{"formula": "LiNbO3 (at 100 kHz, along c, 298 K)", "source": "measured", "static permittivity": 30}
{"formula": "NdGaO3 (at 10 GHz, 300 K)", "source": "measured", "static permittivity": 23}
{"formula": "BaTiO3 (ceramic, tetragonal perovskite, poled, free (constant stress), along perpendicular to poling axis)", "source": "measured", "static permittivity": 1450}
{"formula": "Cd0.9Zn0.1Te (300 K)", "source": "measured", "static permittivity": 10}
{"formula": "PbSO3", "source": "measured", "static permittivity": 17.9}
{"formula": "AgBr (298 K)", "source": "measured", "static permittivity": 12.5}
{"formula": "BaLa4Ti4O15 (P-3c1, ceramic, microwave frequency)", "source": "measured", "static permittivity": 46}
{"formula": "La3Ga5.5Ta0.5O14 (langasite type, along c)", "source": "measured", "static permittivity": 78.95}